Measured properties

Cu2GeTe3 (diamond type, experimental) by measurement -> density 6.14 g/cm³
TiO2 (P42/mnm, rutile, 293 K) by measurement -> density 4.264 g/cm³